Measured properties

composition & method & unit cell \\
\hline
NaLi2PO4 (nalipoite) & experiment & a = 6.884 Å, b = 9.976 Å, c = 4.927 Å \\
GaPO4 (trigonal (quartz form), 298 K) & experiment & a = 4.904 Å, c = 11.048 Å \\
Ce (dhcp) & experiment & a = 3.673 Å, c = 11.802 Å \\
Mn0.25Hg0.75Te0.973 (F-43m, zincblende, Te-deficient, annealed in Hg vapour at 550 C) & experiment & a = 6.431 Å \\
CaSO4(H2O)2 (gypsum) & experiment & a = 10.47 Å, b = 15.15 Å, c = 6.28 Å \\
NaAlSi2O6 (polycrystal, jadeite, recovered from high pressure, in multiphase aggregate) & experiment & c = 5.227 Å \\
Nb3Sn (layer grown on Nb sheet, 81 K) & experiment & a = 5.284 Å \\
CoPu3 (Re3B type) & experiment & a = 3.475 Å, b = 10.98 Å, c = 9.22 Å \\
Co3S4 (Fd-3m, D7_2) & experiment & a = 9.38 Å \\
TiTe2 (1T, bulk) & experiment & a = 3.777 Å \\
C (Fd-3m, diamond) & experiment & a = 3.559 Å \\
LiAlO2 (R-3m, α, NaHF2 type) & experiment & a = 2.801 Å, c = 14.214 Å \\